Experimental results

formula, source, heat capacity [J/(mol K)]
"Li (mean over range, 273 to 373 K)", lab-measured, 24
"Ag6Ge10P12 (smoothed by polynomial fit to measured data, 300 K)", lab-measured, 610
Be, lab-measured, 17
"Zn (P63/mmc, hcp, 298 K)", lab-measured, 25
"Cu (Fm-3m, polycrystal, fcc, electrodeposited, 99.8% pure, 273 to 373 K)", lab-measured, 24
"K (Im-3m, bcc, 293 K)", lab-measured, 30
Ir (293 K), lab-measured, 26
FeO (298 K), lab-measured, 50